CaI2
Band gap: 6.0 eV

Ca2GdSbO6
Band gap: 4.7 eV

CaF2
Band gap: 12.0 eV

Cd4P2Cl3
Band gap: 2.21 eV